According to lab measurements, AlAs (F-43m, film, zincblende, polycrystalline film, n-type 1e16 cm-3, 300 K) has a zone-centre TO phonon of 45.1 meV.